Measured properties

Fe (calorimetric, 300 K) | lab-measured | Debye temperature 425 K
CsBr | lab-measured | Debye temperature 145 K
KBr (elastic) | lab-measured | Debye temperature 182.8 K
Pb (298 K) | lab-measured | Debye temperature 87 K
RbCl (Fm-3m, rock salt, Hill average of single-crystal elastic constants, elastic, 300 K) | lab-measured | Debye temperature 166.6 K
RbOs2O6 (β-pyrochlore) | lab-measured | Debye temperature 186 K
Ca3Al2Si3O12 (grossular, elastic, 298 K) | lab-measured | Debye temperature 819 K
Pu (P21/m, powder, α, diffraction) | lab-measured | Debye temperature 148 K
Zr (P63/mmc, hcp, diffraction, 298 K) | lab-measured | Debye temperature 267 K
Ag (low-temperature limit, calorimetric, 1 to 10 K) | lab-measured | Debye temperature 230 K
EuS (Fm-3m, NaCl type, elastic) | lab-measured | Debye temperature 276 K
Rh (bulk value, listed beside LEED surface values) | lab-measured | Debye temperature 350 K
Cs (low-temperature limit, calorimetric, 0 K) | lab-measured | Debye temperature 39 K
SnS (effective lattice temperature seen by Sn, high-temperature region) | lab-measured | Debye temperature 190 K
Hf0.5Zr0.5V2 (Laves phase, calorimetric) | lab-measured | Debye temperature 197 K
NH4Br (CsCl type, diffraction, 298 K) | lab-measured | Debye temperature 164 K
Al (from elastic constants measured near 0 K, elastic) | lab-measured | Debye temperature 428 K
Nd (P63/mmc, α, double c.p.h., 0 K) | lab-measured | Debye temperature 159 K
Ba8NiZn7Ge38 (from thermal expansion) | lab-measured | Debye temperature 233 K
Co (Debye fit to heat capacity where Cv is about half the Dulong-Petit value, calorimetric) | lab-measured | Debye temperature 385 K
Pt (Fm-3m, fcc) | lab-measured | Debye temperature 239 K
Cu (Debye function fitted to specific heat over a wide temperature range, calorimetric) | lab-measured | Debye temperature 309 K
NaCl (Debye fit near T = 0.3 theta, calorimetric) | lab-measured | Debye temperature 280 K
Gd (α, value at 0 K, calorimetric) | lab-measured | Debye temperature 169 K
Mn (Debye fit where heat capacity is half the Dulong-Petit value, calorimetric) | lab-measured | Debye temperature 400 K
NbC0.86 (Fm-3m, B1 (NaCl type), calorimetric) | lab-measured | Debye temperature 542 K
Cd (Debye-function fit to heat capacity data, calorimetric) | lab-measured | Debye temperature 168 K
La1.8Ba0.2CuO4 (oxygen content 4-y, calorimetric) | lab-measured | Debye temperature 394 K
Pb (Debye fit where cv is half the Dulong-Petit value, calorimetric) | lab-measured | Debye temperature 88 K
Se (Debye fit near T = 0.3 theta, calorimetric) | lab-measured | Debye temperature 150 K
PbS (Fm-3m, rock salt, elastic) | lab-measured | Debye temperature 213 K
Ba8Au5Si41 (type-I clathrate) | lab-measured | Debye temperature 290 K